{"formula": "Pt (average of experimental values)", "source": "lab-measured", "vacancy formation energy [kcal/mol]": 30}